Experimental results

ZnS (film, average over 0.4-15 um) was studied experimentally, and its refractive index equals 2.15.
Ba0.7Sr0.3TiO3 (film, at 532 nm) was studied experimentally, and its refractive index equals 2.
As measured, In0.44Sn0.03O0.53 (amorphous, film, at 422 nm, 200 nm film, UV-assisted PLD) is found to have a refractive index of 2.1.
Zn (P63/mmc, at 589 nm, hcp) was studied experimentally, and its refractive index equals 1.93.